Ce (P63/mmc, β, double close-packed hexagonal, Curie-Weiss fit 50 to 320 K) | lab-measured | Curie-Weiss temperature -41 K
TmFe6Ge6 | lab-measured | Curie-Weiss temperature 121 K
YbFe4P12 (Im-3, filled skutterudite) | lab-measured | Curie-Weiss temperature -67 K
Ga0.924Mn0.076N (film, high-temperature Curie-Weiss fit, insulating, spin glass below 6 K, Mn content by SIMS, in the basal plane) | lab-measured | Curie-Weiss temperature -10.4 K
NdP | lab-measured | Curie-Weiss temperature 8.9 K
Fe0.0023Cu0.9977 (Curie-Weiss fit at high temperature) | lab-measured | Curie-Weiss temperature -1.6 K
NdB6 (Pm-3m, CaB6 type) | lab-measured | Curie-Weiss temperature -42 K
Eu0.966Gd0.034O | lab-measured | Curie-Weiss temperature 137 K
Ni (fit over 925 to 1200 C) | lab-measured | Curie-Weiss temperature 538 K
GdNi2B2C | lab-measured | Curie-Weiss temperature -1 K
CeZn (Pm-3m, CsCl type) | lab-measured | Curie-Weiss temperature -5 K
NiS2 (440 to 900 K) | lab-measured | Curie-Weiss temperature -1000 K
Dy0.33Ho0.33Er0.33Ni (Pnma, polycrystal, FeB type, fit 150-300 K) | lab-measured | Curie-Weiss temperature 13 K
ErCo2Si2 | lab-measured | Curie-Weiss temperature -9 K
UBi (Fm-3m, NaCl type) | lab-measured | Curie-Weiss temperature 115 K